In the laboratory, Be shows a density of 1.844 g/cm³. In the laboratory, Cu2Ba6NiSn4S16 (cubic, calculated from X-ray cell) shows a density of 4.342 g/cm³.